Values from experiment

- NiS (β (rhombohedral), 298 K): standard entropy (lab-measured) 52.992 J/(mol K)
- CoCl2 (298.15 K): standard entropy (lab-measured) 109.23 J/(mol K)
- MgAl2O4 (spinel, 298 K): standard entropy (lab-measured) 84.5 J/(mol K)
- BaF2 (298 K): standard entropy (lab-measured) 96 J/(mol K)
- Cr5Si3 (tetragonal, 298 K): standard entropy (lab-measured) 169 J/(mol K)
- Sn (white tin, tetragonal, 298 K): standard entropy (lab-measured) 51.4 J/(mol K)
- ThO2 (thorianite, 298 K): standard entropy (lab-measured) 65.23 J/(mol K)
- U (298 K): standard entropy (lab-measured) 50.29 J/(mol K)
- Co0.84Se (298 K): standard entropy (lab-measured) 70.3 J/(mol K)
- Na2Si2O5 (monoclinic, 298 K): standard entropy (lab-measured) 164.4 J/(mol K)
- GeO2 (tetragonal, 298 K): standard entropy (lab-measured) 39.748 J/(mol K)
- RbClO3 (R3m, 298 K): standard entropy (lab-measured) 151.8 J/(mol K)